Values from experiment

compound, source, magnetic order
"Fe4SiO5(OH)4 (cronstedtite, antiferromagnetic octahedral sheets)", measured, antiferromagnetic
"FeRh (Pm-3m, CsCl type, ferromagnetic above 65 C)", measured, antiferromagnetic